Table 2. Band gap of some solids
Material	Eg (eV)
Cu2PbSiS4	1.69
Zr3Pb	0